{"formula": "K0.465Na0.465Li0.05Ag0.02Nb0.95Ta0.05O3 (ceramic, perovskite, 298 K)", "source": "experimental", "piezoelectric coefficient d33 [pC/N]": 223}
{"formula": "Na0.9Ba0.1Nb0.9Ti0.1O3 (ceramic, 298 K)", "source": "experimental", "piezoelectric coefficient d33 [pC/N]": 147}